Experimental results

formula	unit cell (lab-measured)
Gd2Te3 (powder, orthorhombic)	a = 11.98 Å, b = 11.75 Å, c = 4.29 Å
Al3(UO2)(PO4)3(OH)2(H2O)13 (moreauite, monoclinic)	a = 23.41 Å, b = 21.44 Å, c = 18.34 Å
Na (194.4 K)	a = 4.255 Å
Mn3Cr2Ge3O12 (Ia-3d, garnet)	a = 12.049 Å
TaSe2 (P63/mmc, 2H)	c = 12.737 Å
TiAl3 (I4/mmm, TiAl3 type)	a = 3.848 Å, c = 8.596 Å
BiUO4(OH) (monoclinic)	a = 7.65 Å, b = 7.78 Å, c = 7.53 Å
Bi4Zr0.2Ti2.8O12 (film, orthorhombic B2cb, layered perovskite (Aurivillius), sol-gel polycrystalline film)	a = 5.466 Å, b = 5.44 Å, c = 33.036 Å
Cu5FeS4 (low bornite)	a = 10.94 Å, c = 21.88 Å
CaB2Si2O8 (danburite)	a = 7.72 Å, b = 8.75 Å, c = 8.01 Å
Hf (Im-3m, β (bcc, W type), phase stable above 2268 K)	a = 3.61 Å
CeB4 (tetragonal MB4 type, 298 K)	a = 7.208 Å, c = 4.091 Å
KF (Fm-3m, sodium chloride structure, 298 K)	a = 5.33 Å
KAlSi2O6 (high leucite, cubic, high-temperature form)	a = 13.43 Å
Np (P4212, β, above 280 C)	a = 4.883 Å, c = 3.389 Å
KMgF3 (perovskite, pseudocubic one-formula cell)	a = 3.973 Å
Ba6NiMn4O15 (modulated BaNiO3-related, modulated structure with two c-axis subcell repeats)	a = 10.044 Å
K0.7Na1.1Ca1.6Mg0.2(AlO2)5(SiO2)19(H2O)12.7 (dachiardite)	a = 18.73 Å, b = 7.54 Å, c = 10.3 Å
Ti0.9881Ru0.0119 (P63/mmc, α' martensite (hcp), metastable, quenched)	a = 2.943 Å, c = 4.691 Å
Pt0.3Ta0.7 (P42/mnm, sigma)	a = 9.93 Å, c = 5.15 Å
Y(Y0.025Mn0.661Fe0.314)12 (I4/mmm, ThMn12 type)	a = 8.553 Å, c = 4.769 Å
NaCa2Si5Al5O20(H2O)6 (thomsonite, orthorhombic)	a = 13.07 Å, b = 13.07 Å, c = 13.23 Å
Ca2SiB5O9(OH)5 (howlite)	a = 12.78 Å, b = 9.33 Å, c = 8.6 Å
GeS2 (orthorhombic)	a = 11.67 Å, b = 22.3 Å, c = 6.87 Å
TaC (Fm-3m, B1)	a = 4.456 Å
RbPaF6	a = 8.048 Å, b = 12.025 Å, c = 5.861 Å
CuZn3 (film, ε, in cold-sprayed Cu-Zn coating, 270 C air)	a = 2.76 Å, c = 4.303 Å
CoSi (cubic)	a = 4.44 Å
Pb5(AsO4)3Cl (P63/m, apatite)	c = 7.5 Å
Na3V2(PO4)2F3 (P42/mnm)	a = 9.036 Å
BaTiO3 (perovskite, cubic or pseudocubic cell)	a = 4 Å
Cs6Ga2P4	a = 11.173 Å, b = 8.661 Å, c = 18.939 Å